Copper magnesium tin sulfide (Eg = 1.6 eV) is a semiconductor. Thallium pentasulfide (Tl2S5) is a semiconductor whose band gap is approximately 1.5 eV.